Measured properties

SiO2 (α-quartz, 298 K) | measured | bulk modulus 38.46 GPa